Values from experiment

CaBr2(H2O)6 | measured | melting point 306 K
AlBr3 | measured | melting point 370.7 K
BH3CO | measured | melting point 136.15 K
U | measured | melting point 1410 K
W (wire) | measured | melting point 3660 K
Ti2Be17 (rhombohedral) | measured | melting point 1905 K
Na2WO4 | measured | melting point 968.7 K
Ge2Sb2Te5 (liquidus temperature) | measured | melting point 903 K
BaSiO3 | measured | melting point 1877 K
WC | measured | melting point 3047 K
Fe (Im-3m, bcc) | measured | melting point 1805 K
GeO2 (β, trigonal) | measured | melting point 1389 K